{"formula": "PuH2 (fcc)", "source": "experimental", "density [g/cm³]": 10}
{"formula": "KCu(CN)2 (P21/c, monoclinic)", "source": "experimental", "density [g/cm³]": 2.4}
{"formula": "Ba3N2 (298 K)", "source": "experimental", "density [g/cm³]": 4.8}
{"formula": "TlF (293 K)", "source": "experimental", "density [g/cm³]": 8.4}
{"formula": "SrZrO3", "source": "experimental", "density [g/cm³]": 5.5}
{"formula": "NH4Al(SO4)2(H2O)12 (Pa-3, tschermigite, from X-ray cell)", "source": "experimental", "density [g/cm³]": 1.6}
{"formula": "BiSI (Pnma, 298 K)", "source": "experimental", "density [g/cm³]": 6.9}
{"formula": "BeF2 (amorphous)", "source": "experimental", "density [g/cm³]": 2}
{"formula": "Bi2MoO6 (γ, koechlinite)", "source": "experimental", "density [g/cm³]": 8.3}
{"formula": "Ag2S (argentite/acanthite)", "source": "experimental", "density [g/cm³]": 7.3}
{"formula": "BaFe0.5Mo0.5O2.75 (perovskite, X-ray density)", "source": "experimental", "density [g/cm³]": 6.5}
{"formula": "SiO2 (β-cristobalite)", "source": "experimental", "density [g/cm³]": 2.2}
{"formula": "ZnTe (cubic, 298 K)", "source": "experimental", "density [g/cm³]": 5.6}
{"formula": "CsI (Tl-activated, about 0.1 mol%)", "source": "experimental", "density [g/cm³]": 4.5}
{"formula": "Sn (diamond, 293 K)", "source": "experimental", "density [g/cm³]": 5.8}
{"formula": "C (graphite, theoretical (crystallographic) density)", "source": "experimental", "density [g/cm³]": 2.2}